Experimental results

In the laboratory, PrO2 (298 K) shows a formation enthalpy of -230.5 kcal/mol.
According to lab measurements, PbCO3 (cerussite, 298 K) has a formation enthalpy of -167.6 kcal/mol.
According to lab measurements, Ni3Al (Pm-3m, L1_2) has a formation enthalpy of -37.5 kcal/mol.
According to lab measurements, Zr(SO4)2(H2O)4 (298.15 K) has a formation enthalpy of -825.6 kcal/mol.
According to lab measurements, Sb (amorphous, IV, explosive, relative to crystalline Sb III, 298 K) has a formation enthalpy of 2.54 kcal/mol.
In the laboratory, CsN3 (298 K) shows a formation enthalpy of -2.4 kcal/mol.
According to lab measurements, P2O5 (R form, from white P, 298 K) has a formation enthalpy of -368.4 kcal/mol.
In the laboratory, NaVO3 (298 K) shows a formation enthalpy of -274.2 kcal/mol.
In the laboratory, BeCl2 (298.15 K) shows a formation enthalpy of -122.4 kcal/mol.
In the laboratory, Cu2Te (Z, 298 K) shows a formation enthalpy of -10 kcal/mol.
According to lab measurements, BaNH (298 K) has a formation enthalpy of -53.8 kcal/mol.
In the laboratory, EuCl3 (298 K) shows a formation enthalpy of -223.71 kcal/mol.
According to lab measurements, CaSO4(H2O)0.5 (α (macro), 298 K) has a formation enthalpy of -376.85 kcal/mol.
In the laboratory, LiReO4(H2O)2 (298 K) shows a formation enthalpy of -395.1 kcal/mol.
In the laboratory, AgNCO shows a formation enthalpy of -23.1 kcal/mol.
In the laboratory, ZrB1.993 (298 K) shows a formation enthalpy of -77.9 kcal/mol.
According to lab measurements, Ni3N has a formation enthalpy of 1.9 kcal/mol.
According to lab measurements, NaH (Fm-3m, rock-salt, 298 K) has a formation enthalpy of -13.7 kcal/mol.
In the laboratory, KAlSi3O8 (sanidine) shows a formation enthalpy of -945.2 kcal/mol.
According to lab measurements, KOH (291 K) has a formation enthalpy of -102.02 kcal/mol.
In the laboratory, Sb2S3 (lilac form; from rhombic S) shows a formation enthalpy of -33.9 kcal/mol.
In the laboratory, HgS (black, 298 K) shows a formation enthalpy of -10.7 kcal/mol.
In the laboratory, Ca3Al2O6(H2O)6 (298 K) shows a formation enthalpy of -1329 kcal/mol.
In the laboratory, SrMoO4 (298 K) shows a formation enthalpy of -370.3 kcal/mol.